Laboratory data

compound & method & resistivity [μΩ cm] \\
\hline
Ni (amorphous, film, metastable amorphous film, approximate value, 298 K) & experiment & 100 \\
Pb (cold pressed, 469 K) & experiment & 37 \\
Au (600 K) & experiment & 4.9 \\
PtFe (equiatomic permanent-magnet alloy) & experiment & 28 \\